Measured properties

CoSi2 (Fm-3m, C1) by measurement -> superconducting temperature 1.4 K
Bi2Sr2CuO6 (2201, approximate) by measurement -> superconducting temperature 9 K
AgSnSe2 (Fm-3m, NaCl type) by measurement -> superconducting temperature 4.6 K
Y2Ba4Cu7O14 by measurement -> superconducting temperature 40 K
Tl2Ba2CaCu2O8 (2212, approximate value) by measurement -> superconducting temperature 115 K
GdBa2Cu3O7 by measurement -> superconducting temperature 90 K
YBa2Cu3O6.51 by measurement -> superconducting temperature 47 K
Nb3Al (Pm-3n, A15) by measurement -> superconducting temperature 19 K
Nb0.75Zr0.25 by measurement -> superconducting temperature 11 K
TbSr2Cu2.69Mo0.31O7 by measurement -> superconducting temperature 32 K
HoBa2Cu3O7 (nominal O7) by measurement -> superconducting temperature 88 K
Sc0.21Zr0.21Nb0.21Rh0.185Pd0.185 (Pm-3m, CsCl-type) by measurement -> superconducting temperature 8.1 K
Ta0.335Nb0.335Hf0.11Zr0.11Ti0.11 (Im-3m, film, bcc) by measurement -> superconducting temperature 6.4 K
Nb3Ge (Pm-3n, A15, as-deposited, sample contains impurity phases) by measurement -> superconducting temperature 20 K
PbTl2 by measurement -> superconducting temperature 3.8 K